Measurements on Na2Al2Si3O10(H2O)2 (natrolite, displacement along [001], along [110]) yield a transverse speed of sound of 3.12 km/s.